Measured properties

| formula | unit cell, measured |
|---|---|
| Th(HAsO4)2(H2O) (hexagonal) | a = 7.64 Å, c = 14.12 Å |
| Be2SiO4 (phenacite) | a = 12.472 Å, c = 8.252 Å |
| K3Ta3B2O12 (P-62m, 298 K) | a = 8.782 Å, c = 3.899 Å |
| ZrSn0.5Ti0.5O4 (α-PbO2 type) | a = 4.814 Å, b = 5.596 Å, c = 5.105 Å |